Experimental results

- Co (paramagnetic range, for Fe, 1393 to 1573 K): diffusion prefactor D0 (experimental) 0.16 cm²/s